Measured properties

(NH4)2Nb(O2)Cl5 (Fm-3m, K2PtCl6 type) | measured | unit cell a = 9.9 Å
HgAs2O6 (P-31m, PbSb2O6 type) | measured | unit cell a = 4.84 Å, c = 4.98 Å
Ba(Fe0.5Mo0.5)O3 (Fm-3m, (NH4)3FeF6 type ordered perovskite) | measured | unit cell a = 8.08 Å
GeS (GeS type, rhombic) | measured | unit cell a = 4.298 Å, b = 10.44 Å, c = 3.647 Å
ScO(OH) (γ, boehmite type) | measured | unit cell a = 3.24 Å
Fe2WO6 (tri-α-PbO2 type) | measured | unit cell a = 4.576 Å, b = 16.766 Å, c = 4.967 Å
UO3 (I41/amd, powder, γ, tetragonal, 373 K) | measured | unit cell a = 6.901 Å, c = 19.975 Å
Se (hexagonal, helical chains, 295 K) | measured | unit cell a = 4.34 Å, c = 4.95 Å
Sc13C10 (cubic) | measured | unit cell a = 8.526 Å
Li2TiO3 (Fm-3m, rock salt) | measured | unit cell a = 4.13 Å
Ca5Ga2Sb6 (orthorhombic) | measured | unit cell a = 14.021 Å, b = 12.106 Å, c = 4.452 Å
LiNd3GeS7 (hexagonal) | measured | unit cell a = 10.117 Å, c = 5.765 Å
GeAs (GaTe type, monoclinic) | measured | unit cell a = 15.59 Å, b = 3.792 Å, c = 9.49 Å
Ag2O (Pn-3m, film, cuprite type, oxide grown on silver anode in oxygen glow discharge) | measured | unit cell a = 4.69 Å
Ga2O3 (298 K) | measured | unit cell a = 4.982 Å, c = 13.433 Å
NbC (Fm-3m, B1 (NaCl), MC_x) | measured | unit cell a = 4.469 Å
ThTe (Pm-3m, CsCl type) | measured | unit cell a = 3.83 Å
Cs2KPdF6 (I4/mmm, tetragonal distorted elpasolite) | measured | unit cell a = 6.39 Å, c = 9.32 Å
TiO (monoclinic, ordered vacancies, monoclinic angle is gamma (unique axis c)) | measured | unit cell a = 5.855 Å, b = 9.34 Å, c = 4.14 Å
La0.6Sr0.4Co0.2Fe0.6Mn0.2O3 (R-3c, rhombohedral perovskite, before reduction, oxygen content nominal) | measured | unit cell a = 5.491 Å, c = 13.355 Å
NbN (hexagonal) | measured | unit cell a = 2.952 Å, c = 11.25 Å
Fe2CuS3 (cubanite) | measured | unit cell a = 6.46 Å, b = 11.117 Å, c = 6.233 Å
CuCo2S4 (Fd-3m, spinel) | measured | unit cell a = 9.46 Å
PdS2 (orthorhombic) | measured | unit cell a = 5.46 Å, c = 7.531 Å
Ag3AsS3 (R3c, proustite) | measured | unit cell c = 8.652 Å
GdScO3 (orthorhombic) | measured | unit cell a = 5.48 Å, b = 5.746 Å, c = 7.932 Å
MnAlInO4 (rhombohedral) | measured | unit cell a = 3.319 Å, c = 26.21 Å
Al2O3 (R-3c, corundum, 298 K) | measured | unit cell a = 4.75 Å, c = 12.97 Å
Ag3PO4 (P-43n, cubic, H2_1 type) | measured | unit cell a = 6 Å
LiYb(WO4)2 (monoclinic, wolframite-related) | measured | unit cell a = 9.89 Å, b = 5.77 Å, c = 4.98 Å
Si0.238V0.760La0.002 (Pm-3n, A15) | measured | unit cell a = 4.727 Å
SnTb3C (Pm-3m, cubic antiperovskite) | measured | unit cell a = 4.886 Å